AlTh₂
Energy gap: 0 eV

Al₁₀V
Energy gap: 0 eV